Values from experiment

Measurements on RbF (Fm-3m, rocksalt, adiabatic) yield a pressure derivative of the bulk modulus of 5.57.